Measured properties

compound & method & unit cell \\
\hline
Cu0.70TiS2 (R-3m, AgCrSe2 (h.t.) type) & experiment & a = 3.438 Å, c = 18.901 Å \\
Yb (Im-3m, β (bcc), 1071 to 1097 K) & experiment & a = 4.44 Å \\